[experimental] MgS (298 K): formation enthalpy = -84.39 kcal/mol
[experimental] (N2H5)2SO4 (298 K): formation enthalpy = -229.2 kcal/mol
[experimental] FeCl3 (R-3, BiI3 type, 298 K): formation enthalpy = -95.46 kcal/mol
[experimental] RbBH4: formation enthalpy = -59 kcal/mol
[experimental] HfN (cubic): formation enthalpy = -88.24 kcal/mol
[experimental] CuS (covellite, 298 K): formation enthalpy = -11.6 kcal/mol
[experimental] Fe3C (rhombic): formation enthalpy = 5.4 kcal/mol
[experimental] AgBr (298 K): formation enthalpy = -23.99 kcal/mol